According to lab measurements, Si (at 1200 nm, 293 K) has a refractive index of 3.5167. In the laboratory, SiC shows a refractive index of 2.55. In the laboratory, Tl0.97K0.03Al(SO4)2(H2O)12 (at 718 nm, alum, 283 to 296 K) shows a refractive index of 1.4911. According to lab measurements, Ta2O5 (amorphous, film, at 500 nm, ion-beam sputtered, annealed at 200 C) has a refractive index of 2.127. According to lab measurements, LiNaSO4 (along c) has a refractive index of 1.495. In the laboratory, KBr (at 10000 nm, approximate value, near 1000 cm-1, 298 K) shows a refractive index of 1.53. In the laboratory, K2SeO4 (at 589 nm, orthorhombic, greatest principal value, 298 K) shows a refractive index of 1.545. According to lab measurements, NH4H2PO4 (at 633 nm, tetragonal) has a refractive index of 1.521. According to lab measurements, LiK2P3O9(H2O) (P21/c, at 589 nm, middle principal value) has a refractive index of 1.49. In the laboratory, K3Li2Nb5O15 (at 600 nm, along c, 303 K) shows a refractive index of 2.172. According to lab measurements, AlOOH (at 589 nm, diaspore, greatest principal value) has a refractive index of 1.747. In the laboratory, KAl3Si3O10(OH)2 (at 670 nm, muscovite, least principal value) shows a refractive index of 1.5566.